zirconium triselenide (ZrSe3)
Band gap: 1.1 eV

Zr5Si3
Band gap: 0 eV